compound, source, formation enthalpy [kJ/mol]
SnCl2 (298 K), lab-measured, -338.1
NiSi (298 K), lab-measured, -83.9
Cr5Si3 (298 K), lab-measured, -225
Co2S3 (298 K), lab-measured, -213.5
"Al2SiO5 (Pnnm, andalusite, 298 K)", lab-measured, -2589.7
MnO (298 K), lab-measured, -384.8
NiS (298 K), lab-measured, -93
CdF2 (298 K), lab-measured, -697.1
"Mn2SiO4 (tephroite, 298 K)", lab-measured, -1734
Nb2N (298 K), lab-measured, -253.1
ZrC (298 K), lab-measured, -202
"KAl3Si3O10(OH)2 (muscovite, disordered, 298.15 K)", lab-measured, -5974.8